Experimental results

## NaH3(SeO3)2 (I (monoclinic), shortest of three Se-O distances, for Se-O, 298 K)
Lab-measured results
bond length: 1.7 Å

## Cr(NH3)6MnF6 (Pa-3, for Mn-F)
Lab-measured results
bond length: 1.922 Å